Measured properties

By experiment, one obtains for HgS (red, 4f5/2, ref Au 4f7/2 84.0 eV, for Hg) a core-level binding energy of 104.8 eV. By experiment, one obtains for MnO2 (film, 2p1/2, fitted component of mixed oxide on Mn-implanted Ti, for Mn) a core-level binding energy of 653.8 eV. Measurements on MgO (L1 (2s), for Mg) yield a core-level binding energy of 89.4 eV. Measurements on ZrO2 (Zr 3d5/2, for Zr) yield a core-level binding energy of 182.7 eV.